Measured properties

[experimental] Fe0.75Ge0.25 (powder, bcc, mechanically alloyed 20 h, disordered supersaturated solid solution, 7 nm grains, 298 K): unit cell = a = 2.9 Å
[experimental] KBa2SnS4Cl: unit cell = a = 8.36 Å, c = 14.45 Å
[experimental] Ca10(PO4)6CO3(H2O) (apatite): unit cell = a = 9.44 Å, c = 6.88 Å
[experimental] EuOCl (P4/nmm, PbFCl type): unit cell = c = 6.7 Å
[experimental] LiUF6 (R-3, LiSbF6 type, hexagonal axes): unit cell = a = 5.26 Å, c = 14.29 Å
[experimental] Fe2CdO4 (cF56): unit cell = a = 8.69 Å
[experimental] Co5Ge2.2Nd6 (P-6m2): unit cell = a = 9.27 Å, c = 4.19 Å
[experimental] Fe7S8 (NiAs-type superstructure): unit cell = a = 6.87 Å, c = 17.05 Å
[experimental] ZnIn2S4 (polytype XIIa): unit cell = a = 3.85 Å, c = 148.08 Å
[experimental] SrUO3 (orthorhombic perovskite type): unit cell = a = 6.01 Å, b = 8.6 Å, c = 6.17 Å
[experimental] YFe2 (Fd-3m): unit cell = a = 7.37 Å
[experimental] Ge (rounded value): unit cell = a = 5.7 Å